Ti0.946Al0.054 (polycrystal, as-cast, 298 K) by measurement -> resistivity 109 μΩ cm
V2O3 (high-temperature metallic phase, along a, 273 K) by measurement -> resistivity 630 μΩ cm
NbGe2 by measurement -> resistivity 53.4 μΩ cm
Al (bulk pure metal, 295 K) by measurement -> resistivity 2.8 μΩ cm
Ho (polycrystal, 273.2 K) by measurement -> resistivity 90 μΩ cm
Au (polycrystal, 100 K) by measurement -> resistivity 0.65 μΩ cm
Mg (polycrystal, 350 K) by measurement -> resistivity 5.35 μΩ cm
Al (soft (annealed) conductor material) by measurement -> resistivity 2.78 μΩ cm